Reported measurements

Pt0.5Ni0.5 (solid solution, from solid Pt and Ni, 298 K) by measurement -> formation enthalpy -9.264 kJ/mol
Mg(OH)2 (298 K) by measurement -> formation enthalpy -912 kJ/mol
TbO2 (298 K) by measurement -> formation enthalpy -971.5 kJ/mol
NaNO2 (298 K) by measurement -> formation enthalpy -358.7 kJ/mol